Experimental results

Na0.05TaS2 | experimental | superconducting temperature 4 K